Values from experiment

Cs2Ti3Nb12Cl27O8 (mean, inner Cl ligand, for Nb-Cl) was studied experimentally, and its bond length equals 2.464 Å.
As measured, CuBr2 (distorted CdI2 type, four short bonds of distorted octahedron, for Cu-Br) is found to have a bond length of 2.4 Å.
BeS (4-coordinated, for Be-S) was studied experimentally, and its bond length equals 2.1 Å.
As measured, Ta6Cl15 (Ia-3d, metal-metal distance within M6 octahedron, for Ta-Ta) is found to have a bond length of 2.92 Å.
As measured, Tl0.96Ba2Nd0.2Ca0.8Cu2O6.86 (shortest, Ba-O(3), for Ba-O) is found to have a bond length of 2.726 Å.
KCr3O8 (C2/m, Cr(VI)-O tetrahedral, average, for Cr-O) was studied experimentally, and its bond length equals 1.64 Å.
H2O (ice, covalent O-H bond, for O-H) was studied experimentally, and its bond length equals 0.99 Å.
As measured, MgH2 (P42/mnm, rutile, two of the six bonds in the octahedron, for Mg-H) is found to have a bond length of 1.955 Å.